Measured properties

composition, source, unit cell
"Pu (δ', face-centred tetragonal, 738 K)", measured, "a = 4.701 Å, c = 4.489 Å"
"NaNbO3 (pseudocubic, pseudocubic subcell, 298 K)", measured, a = 3.89 Å
"RbNiCrF6 (Fd-3m, RbNiCrF6 type)", measured, a = 10.21 Å
KAl3Si3O10(OH)2 (muscovite), measured, "a = 5.18 Å, b = 8.96 Å, c = 20.15 Å"
"Ni12P5 (Ni12P5 LT, annealed at 850 C, multiphase sample)", measured, c = 5.07 Å
"MnSeO4(H2O) (powder, kieserite type)", measured, "a = 7.208 Å, b = 8.109 Å"
CuO, measured, "a = 4.684 Å, b = 3.425 Å, c = 5.12 Å"
Ti2Ba(P2O7)2, measured, "a = 10.68 Å, b = 10.564 Å, c = 9.834 Å"